- Mg0.9547Al0.0453 (293 K): resistivity (experimental) 13.4 μΩ cm
- Ni (573 K): resistivity (experimental) 20 μΩ cm
- Cu57Zr43 (amorphous, metallic glass, at 4.2 K, 4.2 K): resistivity (experimental) 180 μΩ cm
- Nd (dhcp, 298 K): resistivity (experimental) 65 μΩ cm